The accepted value for the forbidden gap of CdO is approximately 0.84 eV.

For TiO2 (rutile), the forbidden gap is 3.0 eV.